Measured properties

[measured] LiAlSi2O6 (C2/c, spodumene, C-centered clinopyroxene, mean of 6, M1 site, for Al-O): bond length = 1.921 Å
[measured] K2Pb(BeF4)2 (R-3m, palmierite type, for K-F): bond length = 2.54 Å
[measured] Nb3Cl5O2 (Pnnm, Nb2-Cl3, for Nb-Cl, 295 K): bond length = 2.599 Å
[measured] CaZn2As2 (P-3m1, CaAl2Si2 type, for Zn-As): bond length = 2.53 Å
[measured] ThCu2Si2 (I4/mmm, ThCr2Si2 type, for Cu-Si): bond length = 2.41 Å
[measured] P (black phosphorus, bond linking top and bottom of a layer, for P-P): bond length = 2.244 Å
[measured] Ho4(Si3O10)(SiO4) (P-1, type B rare-earth disilicate, triclinic, average over four eightfold-coordinated Ho sites, for Ho-O): bond length = 2.44 Å
[measured] ErVO4 (I41/a, scheelite, high-pressure form, shorter of two distances, for Er-O): bond length = 2.333 Å
[measured] K4Mo2(SO4)4(H2O)2 (bridging sulfate oxygen, for Mo-O): bond length = 2.136 Å
[measured] Hf2S (anti-2H2 (hexagonal NbS2) type, for Hf-S): bond length = 2.63 Å
[measured] Nb6Cl14 (average M-M distance within the M6 cluster, for Nb-Nb): bond length = 2.915 Å
[measured] Mg2SiO4 (Pnma, forsterite, Mg(2)-O(3) bond, longer pair, for Mg-O, 1323 K): bond length = 2.248 Å